Reported measurements

| formula | core-level binding energy [eV], measured |
|---|---|
| HgS (black, 4f7/2, ref Au 4f7/2 84.0 eV, for Hg) | 100.2 |
| Ga (3p1/2, relative to Fermi level, for Ga) | 107.3 |